compound & method & defect level below the conduction band [eV] \\
\hline
Ga2O3 (β, Fe on Ga site, likely assignment, for Fe) & experiment & 0.8 \\
CuSCN (β, donor impurity band, excess Cu about 9%, optical edge, for Cu) & experiment & 2 \\
GaP (donor, for Te) & experiment & 0.093 \\
Ge (donor, optical ionization energy, for As, 4.2 K) & experiment & 0.014 \\